Values from experiment

[measured] Y3Al5O12 (Ia-3d, garnet): electronic permittivity = 3.5
[measured] PbTiO3 (300 K): electronic permittivity = 7
[measured] RbBr (square of refractive index): electronic permittivity = 2.4
[measured] GeS (along a, 298 K): electronic permittivity = 15
[measured] RbF (from n squared): electronic permittivity = 2
[measured] ZnGeP2 (along c): electronic permittivity = 10
[measured] AlP (cubic): electronic permittivity = 7.5
[measured] CuGaS2 (in the basal plane): electronic permittivity = 6.2